Values from experiment

Si (lightly doped, 298 K) was studied experimentally, and its hole mobility equals 0.045 m²/(V s). As measured, InP (zincblende, 298 K) is found to have a hole mobility of 0.015 m²/(V s).